## ZrSiO4 (zircon, specific gravity)
Measured results
density: 4.65 g/cm³

## Yb (fcc, 293 K)
Measured results
density: 7.03 g/cm³

## EuAgAs (P63/mmc, Ni2In type, X-ray density)
Measured results
density: 7.76 g/cm³

## KInSnSe4 (β, monoclinic, calculated from X-ray cell)
Measured results
density: 4.371 g/cm³